Measured properties

Experiment gives ThB4 a melting point of 2500 °C.

Experiments find that ZnAs2 has a melting point of 771 °C.

Experiments find that USi2 has a melting point of 1700 °C.

Experiment gives GdCl3 a melting point of 632 °C.

Experiments find that Al2O3 (α (sapphire), congruent) has a melting point of 2030 °C.

Experiments find that Tl4SnTe3 (tetragonal) has a melting point of 544 °C.

Experiments find that CaAl2Si2O8 (anorthite, triclinic) has a melting point of 1550 °C.

Experiment gives Na2GeS3 (congruent) a melting point of 637 °C.